Experimental results

[experimental] CdTe (300 K): hole mobility = 0.007 m²/(V s)
[experimental] InAs (293 K): hole mobility = 0.026 m²/(V s)
[experimental] TlCl (approximate, low-temperature saturation value below 10 K, Hall): hole mobility = 5 m²/(V s)
[experimental] InSb (intrinsic, 298 K): hole mobility = 0.12 m²/(V s)
[experimental] Bi (from galvanomagnetic data, in the basal plane, 80 K): hole mobility = 12 m²/(V s)
[experimental] InAs (F-43m, ZnS type, approximate value, 300 K): hole mobility = 0.04 m²/(V s)
[experimental] Ge (photoexcited holes under room-temperature background radiation, Cu-doped, donors 2.5e12, acceptors 5.9e13 cm-3, Hall, 8 K): hole mobility = 40 m²/(V s)
[experimental] Ge (Fd-3m, diamond, intrinsic, 77 K): hole mobility = 4.2 m²/(V s)